Values from experiment

## Ca2Fe2O5 (Pnma)
Experimental results
density: 4 g/cm³

## AuI (tetragonal)
Experimental results
density: 8.25 g/cm³